When LaCu3Fe3.25Mn0.75O12 (cubic A-site ordered perovskite, negative expansion from intermetallic charge transfer, 300 to 340 K) is measured, the linear thermal expansion coefficient is -22 10⁻⁶/K.

When LiGaO2 (β, orthorhombic, along a) is measured, the linear thermal expansion coefficient is 1.7 10⁻⁶/K.

When Pb (83 to 292 K) is measured, the linear thermal expansion coefficient is 26.5 10⁻⁶/K.

Researchers measured Pu (β, average over axes, 366 to 463 K) and found that its linear thermal expansion coefficient is 42 10⁻⁶/K.

When FeCr2O4 (chromite, 373 to 473 K) is measured, the linear thermal expansion coefficient is 4.32 10⁻⁶/K.

Researchers measured Ru (P63/mmc, hcp, in the basal plane, 323 K) and found that its linear thermal expansion coefficient is 5.9 10⁻⁶/K.

When Al is measured, the linear thermal expansion coefficient is 23.7 10⁻⁶/K.

When AlN (ceramic, purity > 97%) is measured, the linear thermal expansion coefficient is 5.1 10⁻⁶/K.